Reported measurements

formula, source, density [g/cm³]
"Ni18Bi3AsS16 (I4/mmm, arsenohauchecornite, measured specific gravity)", experimental, 6.35
"SO3 (γ, 263 K)", experimental, 2.29
Pt (initial density of shock samples), experimental, 21.419
"KGaAs2O7 (triclinic, calculated from X-ray cell)", experimental, 4.065